| formula | electronic permittivity, lab-measured |
|---|---|
| Bi2Se3 (free-carrier (Drude) part separated, in the basal plane, 298 K) | 29 |
| CuAl0.8Ga0.2Se2 (from reflectivity at 3000-4000 cm-1, along c) | 6.12 |
| TiO2 (P42/mnm, rutile, from refractive index squared, along c, 298 K) | 8.427 |
| As2S3 (along c, 300 K) | 7.3 |